MoCl4 | experimental | standard entropy 157.23 J/(mol K)
Fe3O4 (spinel, 298 K) | experimental | standard entropy 151 J/(mol K)